Measured properties

Experiment gives MgO (mean, within about 25-1000 C) a linear thermal expansion coefficient of 13.9 10⁻⁶/K. Experiments find that Y0.94Tm0.06AlO3 (6 at% Tm-doped YAP, along a) has a linear thermal expansion coefficient of 11.95 10⁻⁶/K. Experiment gives AgCl (Fm-3m, NaCl type) a linear thermal expansion coefficient of 33 10⁻⁶/K. Experiments find that KNbO3 (perovskite, cubic, mean linear coefficient, 693 to 873 K) has a linear thermal expansion coefficient of 10 10⁻⁶/K. Experiment gives Cu (average value) a linear thermal expansion coefficient of 17 10⁻⁶/K. Experiments find that SrFeSn(PO4)3 (powder, NZP type, along a, 298 to 1073 K) has a linear thermal expansion coefficient of 17.67 10⁻⁶/K. Experiment gives Cu (polycrystal, electrolytic tough pitch, 99.9% min, 293 to 573 K) a linear thermal expansion coefficient of 17.6 10⁻⁶/K. Experiment gives CuBr (293 to 423 K) a linear thermal expansion coefficient of 19 10⁻⁶/K. Experiments find that Ce0.9Gd0.1O1.95 (ceramic, 298 to 1273 K) has a linear thermal expansion coefficient of 13.4 10⁻⁶/K. Experiments find that La0.8Sr0.2CoO3 (ceramic, perovskite, in air, oxygen-deficient (3-delta), 303 to 1273 K) has a linear thermal expansion coefficient of 18.5 10⁻⁶/K. Experiment gives VN a linear thermal expansion coefficient of 8 10⁻⁶/K. Experiment gives KMg3(Si3Al)O10F2 (fluor-phlogopite, mean below 400 °C, along b) a linear thermal expansion coefficient of 9.3 10⁻⁶/K. Experiments find that AlN (along a) has a linear thermal expansion coefficient of 4.15 10⁻⁶/K. Experiment gives MgAl2O4 (spinel) a linear thermal expansion coefficient of 8.9 10⁻⁶/K. Experiments find that Sb2Se3 (573 to 773 K) has a linear thermal expansion coefficient of 16 10⁻⁶/K. Experiment gives Si (1000 K) a linear thermal expansion coefficient of 4.335 10⁻⁶/K.